composition, source, Poisson's ratio
"Ni (typical handbook value, wrought metal, 298 K)", experimental, 0.31
BaF2 (Fm-3m), experimental, 0.31